Experiment gives Mg2SiO4 (β-spinel) a density of 3.472 g/cm³. Experiments find that AgHoTe2 (trigonal, CuScS2 type) has a density of 7.8 g/cm³. Experiment gives TiO2 a density of 4.26 g/cm³. Experiments find that Ta3B2 (P4/mbm, D5a, tetragonal) has a density of 15.01 g/cm³. Experiment gives ZnO (hexagonal, class 6mm) a density of 5.68 g/cm³. Experiments find that Hg (rhombic) has a density of 14.2 g/cm³. Experiment gives Rb2Hg(CN)4 (R-3c, α) a density of 2.881 g/cm³. Experiments find that BeO (alpha, hexagonal) has a density of 3 g/cm³. Experiment gives Sn (A5, 298 K) a density of 7.3 g/cm³. Experiments find that Si (approximate) has a density of 2.3 g/cm³. Experiment gives NaCaB5O9(H2O)5 (probertite, given as specific gravity) a density of 2.15 g/cm³. Experiments find that BeAl(SiO4)(OH) (euclase, given as specific gravity) has a density of 3.1 g/cm³. Experiments find that YF3 has a density of 5.069 g/cm³. Experiment gives Na2Mg3Si6O16(H2O)8 (loughlinite) a density of 2.16 g/cm³. Experiment gives CaBr2 (orthorhombic, 298 K) a density of 3.353 g/cm³. Experiment gives SiO2 (quartz, natural, 298 K) a density of 2.646 g/cm³.